Experimental results

composition & method & saturation moment per atom [μB] \\
\hline
PrCo4B (P6/mmm) & experiment & 0.9 \\